Y0.8Ca0.2Ba2Cu3O6.94 (polycrystal, in-plane Cu(2)-O(2) distance, for Cu-O) | experimental | bond length 1.931 Å
NH4HCO3 (Pccn, teschemacherite, non-hydroxyl oxygen, for C-O) | experimental | bond length 1.255 Å
CuSbS2 (wolfsbergite, shortest bond, for Sb-S) | experimental | bond length 2.44 Å
CsHgBr3 (Pm-3m, perovskite, for Hg-Br) | experimental | bond length 2.88 Å
CuF2(H2O)2 (corrected for thermal motion, for O-H, 298 K) | experimental | bond length 0.98 Å
Ba3Pb5 (Cmcm, Pu3Pd5 type, for Pb-Pb) | experimental | bond length 3.31 Å
HgBa2Ca2Cu3O8 (Hg-1223, dumbbell (apical) bond, for Hg-O) | experimental | bond length 1.972 Å
XeF4 (P21/c, monoclinic, for Xe-F) | experimental | bond length 1.95 Å
BaS4(H2O) (S4 ion II, central bond S(2)-S(3), for S-S) | experimental | bond length 2.07 Å
Ce (hexagonal, ABAC stacking, phase stable from -150 to -10 C, for Ce-Ce) | experimental | bond length 3.66 Å
LiH3(SeO3)2 (Pc, Li-O(2), for Li-O, 298 K) | experimental | bond length 2.127 Å
RbBi2 (Fd-3m, MgCu2 type, for Rb-Rb) | experimental | bond length 4.16 Å